- La0.8Ca0.2MnO3: Curie temperature (experimental) 182 K
- CePd2Si (Pnma, polycrystal, Fe3C type, noncollinear, with antiferromagnetic component along c): Curie temperature (experimental) 2.3 K
- Pr0.6Sr0.4MnO3: Curie temperature (experimental) 320 K
- Ba2FeReO6 (polycrystal, cubic double perovskite): Curie temperature (experimental) 315 K
- Dy (ferromagnetic to helical transition): Curie temperature (experimental) 87 K
- Co0.71Ti0.29 (P63/mmc, MgNi2 type): Curie temperature (experimental) 44 K
- HoCo4B: Curie temperature (experimental) 398 K
- LaCeFe14B: Curie temperature (experimental) 487 K